## BeAl2O4 (298 to 1273 K)
Measured results
linear thermal expansion coefficient: 8 10⁻⁶/K

## CaAl12O19 (ceramic, dense sintered aggregate, about 90% CaAl12O19 with minor corundum, 293 to 1273 K)
Measured results
linear thermal expansion coefficient: 8 10⁻⁶/K

## Ho2O3 (Ia-3, C-type rare earth, approximate common value for several sesquioxides, 298 to 933 K)
Measured results
linear thermal expansion coefficient: 8.1 10⁻⁶/K

## SiC (ceramic, pressureless sintered, 3.14 g/cm3)
Measured results
linear thermal expansion coefficient: 4.3 10⁻⁶/K